composition & method & formation enthalpy [kJ/mol] \\
\hline
MgO & experiment & -604.7 \\
Na0.20U3O8 (298.15 K) & experiment & -3626.4 \\